Experiments find that Mg0.9924Sm0.0076 (polycrystal, solid solution, quenched from 510 C, undeformed) has a resistivity of 16.2 μΩ cm.
Experiments find that Zn (heading says room temperature, text says near 0 C, in the basal plane) has a resistivity of 5.8 μΩ cm.
Experiments find that NaPd3O4 (ceramic, sintered, 300 K) has a resistivity of 2000 μΩ cm.
Experiments find that Cu0.7061Zn0.2939 (solid solution) has a resistivity of 6.35 μΩ cm.